KI (273 K) was studied experimentally, and its density equals 3.133 g/cm³. SNSb2F11 (P21/c, 121.5 K) was studied experimentally, and its density equals 3.474 g/cm³.